Experiment gives HgCl2 (298 K) a formation enthalpy of -228 kJ/mol. Experiments find that Mn4N (298 K) has a formation enthalpy of -126.8 kJ/mol. Experiment gives Na2Se a formation enthalpy of -343.2 kJ/mol. Experiment gives GdI3 (298 K) a formation enthalpy of -615 kJ/mol. Experiments find that PbI2 (trigonal) has a formation enthalpy of -178 kJ/mol. Experiment gives Sc(OH)3 (298 K) a formation enthalpy of -1363.6 kJ/mol. Experiments find that AlOOH (boehmite, 298 K) has a formation enthalpy of -987.4 kJ/mol. Experiment gives Ga2S3 (cubic) a formation enthalpy of -510 kJ/mol. Experiments find that SnTe (298.15 K) has a formation enthalpy of -61.9 kJ/mol. Experiments find that CoCl2(H2O)6 has a formation enthalpy of -2130 kJ/mol. Experiment gives HgS (metacinnabar) a formation enthalpy of -49.37 kJ/mol. Experiment gives SiO2 (α quartz, 298 K) a formation enthalpy of -910.94 kJ/mol. Experiment gives FeWO4 (P2/c, ferberite, 298.15 K) a formation enthalpy of -1184.5 kJ/mol. Experiment gives MgCl2 (hexagonal, 298 K) a formation enthalpy of -641.3 kJ/mol. Experiments find that SnS (298 K) has a formation enthalpy of -101.8 kJ/mol. Experiments find that CaSO4(H2O)0.5 (298 K) has a formation enthalpy of -1573 kJ/mol.